| composition | bond length [Å], experimental |
|---|---|
| Fe2B (I4/mcm, C16, shortest of several Fe-Fe distances, for Fe-Fe) | 2.41 |
| GaPt3 (P4/mbm, powder, GaPt3 type, low-temperature, for Pt-Ga) | 2.51 |
| Zn(CN)2 (P-43m, for Zn-N) | 2.037 |
| KH (fcc, for K-H) | 2.856 |
| OsTe2 (Pa-3, pyrite, for Os-Te) | 2.66 |
| NaNO2 (for N-O) | 1.24 |
| PdF4 (shortest (terminal) of three M-X distances in the MX6 octahedron, for Pd-F) | 1.91 |
| TaS3 (P21/m, monoclinic, shortest anion-anion pair, for S-S) | 2.068 |
| Y3Fe5O12 (Ia-3d, garnet, octahedral a site, for Fe-O) | 2 |
| K2Mo8O16 (Mo(1)-O(2), distorted clusters, for Mo-O) | 2.037 |
| U (for U-U, 298 K) | 2.75 |
| NaMgPO4 (Pnma, olivine, average over six-coordinate Na site, Eu2+-doped, for Na-O) | 2.351 |
| MoO3(H2O) (α (white molybdic acid), terminal oxygen Ot1, for Mo-O) | 1.688 |
| Nd2CuO4 (I4/mmm, Nd2CuO4 type, for Nd-O) | 2.32 |
| NdTaO4 (P2/c, monoclinic, shortest of three Ta-O distances, for Ta-O) | 1.864 |
| AgCl (for Ag-Cl) | 2.76 |
| EuB6 (Pm-3m, CaB6 type, for Eu-B) | 3.08 |
| EuCo2Si2 (I4/mmm, ThCr2Si2 type, for Co-Si) | 2.314 |
| SbCl5(SeOCl2) (one of two inequivalent molecules, for Se-O) | 1.71 |
| PdPS (PdPS type, for Pd-S) | 2.36 |
| LiFePO4 (Pnma, olivine, shortest of three distinct P-O distances, for P-O) | 1.524 |
| La1.8Bi0.2Cu0.5Mn1.5O6 (Pnma, powder, orthorhombic perovskite, Mn(Cu)-O1, mixed Mn/Cu site, for Mn-O, 298 K) | 1.972 |
| Na2Zn3(Re6Se8(CN)6)2(H2O)24 (mean distance, for Re-Re) | 2.627 |
| PdCl2(SCl2)2 (P-1, for Pd-Cl) | 2.297 |
| Na0.873K0.027Ba0.1Nb0.855Sb0.045Ti0.1O3 (ceramic, tetragonal, for Nb-O) | 1.9733 |
| NbSe3 (Se-Se pair in type III chain, for Se-Se) | 2.37 |
| Zn(NH3)4(I3)2 (for Zn-N) | 2.05 |
| Si (P63/mmc, Si(IV), hexagonal hP4, metastable phase, shorter of two distances, for Si-Si, 293 K) | 2.33 |
| AlAs (F-43m, zincblende, from lattice constant, for Al-As, 298 K) | 2.451 |
| Yb3Fe5O12 (Ia-3d, garnet, octahedral site, for Fe-O) | 2.007 |
| Ca2B(OH)4AsO4 (cahnite, mean As-O in AsO4, for As-O) | 1.68 |
| Ti (for Ti-Ti) | 2.896 |